Laboratory data

MnCl2(H2O)4 (water H2O(4), first H, for O-H) | experimental | bond length 0.97 Å